By experiment, one obtains for HoNiGe2 (Cmcm, CeNiSi2 type, for Ho) an effective paramagnetic moment of 10.71 μB.